compound, source, thermal conductivity [W/(cm K)]
"C (graphite, pyrolytic graphite, in the basal plane, 1200 K)", measured, 4.5
TiC (NaCl type), measured, 0.17
"Zr (P63/mmc, hcp, 300 K)", measured, 0.23
"SiO2 (amorphous, optical fibre)", measured, 0.014
"Al2O3 (ceramic, α, 99.9% pure, fine-grained, 373 K)", measured, 0.27
"I (polycrystal, disk of density 4.7 g/cm3, 316.1 K)", measured, 0.0043
Sb (194 K), measured, 0.3
BaTi2O5 (359.1 K), measured, 0.03
"C (Fd-3m, diamond, type I, maximum, 83 K)", measured, 24
"B12P2 (polycrystal, impure oligocrystalline sample, 298 K)", measured, 0.38
B4C (298 K), measured, 0.35
Si (n-type), measured, 1.4